Experimental results

compound	breakdown field (measured) [kV/cm]
Al2O3 (R-3c, ceramic, α, 60 Hz AC rms, 0.13 cm thick, 99.9% pure, grain size 1-6 um)	181.1
Ba0.4Sr0.6TiO3 (ceramic, without glass additive)	120
Al2O3 (manufacturer's data)	150
Al2O3 (typical substrate material)	100
Pb0.91La0.09(Zr0.65Ti0.35)O3 (film, 1000 nm sol-gel film, random orientation)	2177
Ba0.3Sr0.7Zr0.18Ti0.82O3 (film, without inserted dead layer, RF sputtered on Pt-coated Si)	5400
Mg2SiO4 (ceramic, forsterite, substrate ceramic)	130
Na0.7Bi0.1NbO3 (ceramic, spark plasma sintered, grain size 0.70 um)	406
Ba0.7Bi0.3Ti0.7Sc0.3O3 (ceramic, relaxor, energy-storage test)	730
CaTi0.8Hf0.2O3 (film)	1100
(Pb0.97La0.02)(Zr0.66Sn0.23Ti0.11)O3 (film)	4000
Ba0.4Sr0.6TiO3 (ceramic)	90
Bi0.5Na0.5Ti0.33Fe0.33Nb0.33O3 (ceramic, 0.05 mm thick)	640
Ba0.97Ca0.03Zr0.18Ti0.82O3 (ceramic)	73.16
HfO2 (film, monoclinic, mainly monoclinic, ALD film, 63 nm thick)	4000
AgNbO3 (film, epitaxial film, pulsed laser deposition)	624
(Ba0.7Sr0.3)0.995Nd0.005Ti0.99Mn0.01O3 (ceramic, tetragonal)	110.6
CaTiO3 (ceramic)	435
Na0.325Bi0.325Sr0.35TiO3 (ceramic, doped with 0.25% Nb)	82
(Ba0.7Sr0.3)0.995Nd0.005Ti0.995Mn0.005O3 (ceramic, 91-98% dense, from P-E loops at 10 Hz, 298 K)	90.5
Al0.5Ga0.5As	500
Ba0.85Ca0.15Ti0.90Zr0.10O3 (film, relaxor, energy-storage test)	2000
Na0.3572Bi0.3572Ba0.0456Ca0.24Ti0.94Ta0.048O3 (ceramic, 0.11 mm thick)	410
In0.53Ga0.47As (field at ionization coefficient 1e4 cm-1, 300 K)	220